formula & method & electronic permittivity \\
\hline
Cu2Se (Fm-3m, α) & experiment & 12 \\
Sn (Fd-3m, α, optical dielectric constant, empirical) & experiment & 24 \\
NaI (square of refractive index) & experiment & 2.9 \\
NaBr & experiment & 2.6 \\
KNbO3 (n^2 extrapolated to infinite wavelength, along b, 298 K) & experiment & 5 \\
Sb2Se3 (Sb2S3 type, along c, 90 K) & experiment & 15 \\
LiF (Fm-3m, NaCl structure, 290 K) & experiment & 1.9 \\
Y2O3 (square of refractive index) & experiment & 3.7 \\
SiO2 (amorphous) & experiment & 2.1 \\
GaAs (high-resistivity, oscillator fit to measured far-infrared index, 300 K) & experiment & 11 \\
KCl (4 K) & experiment & 2.2 \\
CaTiO3 (perovskite) & experiment & 6.3 \\